Experimental results

| formula | cohesive energy [kJ/mol], experimental |
|---|---|
| P (red, standard enthalpy of atomisation) | 334 |
| As (enthalpy of atomization at 298 K, 298 K) | 302.5 |
| Al (heat of atomization at 25 C, 298 K) | 330 |
| Os (hcp, enthalpy of atomisation at 298 K, 298 K) | 790 |